Values from experiment

Na0.349K0.012Ca0.639Al1.639Si2.361O8 (at 589 nm, labradorite, natural sample, formula from mol% Ab-An-Or, middle principal value) | experimental | refractive index 1.566
PuCl3(H2O)6 (at 589 nm, middle principal value) | experimental | refractive index 1.596
SrMoO4 (at 589 nm, along c) | experimental | refractive index 1.9258
Al4(SO4)(OH)10(H2O)5 (at 589 nm, felsöbányaite, greatest principal value) | experimental | refractive index 1.533
InP (at 200 nm, 300 K) | experimental | refractive index 1.525
Fe2O3 (at 589 nm, hematite) | experimental | refractive index 3.042
S (at 589 nm, α, orthorhombic, least principal value) | experimental | refractive index 1.9579
PbS (at 5000 nm) | experimental | refractive index 4.115
MgO (at 589.3 nm, periclase) | experimental | refractive index 1.7376
SnO2 (mean index) | experimental | refractive index 2
PbU7O22(H2O)12 (at 589 nm, vandendriesscheite, greatest principal value) | experimental | refractive index 1.86
NaBeCaSi2O6F (at 589 nm, leucophane, least principal value) | experimental | refractive index 1.5709
Mn (at 582 nm) | experimental | refractive index 2.47
TiO2 (at 589 nm, anatase, in the basal plane) | experimental | refractive index 2.554
K2Mg(SO4)2(H2O)6 (at 589 nm, monoclinic, least principal value) | experimental | refractive index 1.461
Ca5(PO4)3(OH) (at 589 nm, hydroxylapatite, natural mineral, Holly Springs, along c) | experimental | refractive index 1.644
KAl3Si3O10(OH)2 (at 589 nm, muscovite, single value for birefringent mineral) | experimental | refractive index 1.582
LiNbO3 (point group 3m, along c) | experimental | refractive index 2.2
H2Na2Ca(PO4)2(H2O)3 (at 589 nm, middle principal value) | experimental | refractive index 1.504
AgI (at 589 nm, iodyrite, in the basal plane) | experimental | refractive index 2.218
(NH4)2Co(SO4)2(H2O)6 (at 671 nm, greatest principal value) | experimental | refractive index 1.4993
(UO2)(MoO4)(H2O)4 (P21/c, at 589 nm, umohoite, least principal value) | experimental | refractive index 1.66
ZnMn2O4 (at 589 nm, hetaerolite, along c) | experimental | refractive index 2.14
KH2PO4 (at 200 nm, in air, along c) | experimental | refractive index 1.563
Sr2SiO4 (at 589 nm, monoclinic, least principal value) | experimental | refractive index 1.728
Ca5Si2O7(CO3)2 (P21/c, at 589 nm, tilleyite, greatest principal value) | experimental | refractive index 1.653
NaAlSi2O6(H2O) (at 589 nm, analcime, birefringent) | experimental | refractive index 1.49
Y3Al5O12 (Ia-3d, at 1064 nm, garnet) | experimental | refractive index 1.82
NH4Al(SO4)2(H2O)12 (at 589 nm, tschermigite) | experimental | refractive index 1.459
CoCl2(H2O)2 (at 589 nm, least principal value) | experimental | refractive index 1.626
SiO2 (at 589 nm, tridymite, orthorhombic, mean of the principal indices) | experimental | refractive index 1.48
ZnS (at 589 nm, uniaxial polymorph, along c) | experimental | refractive index 2.378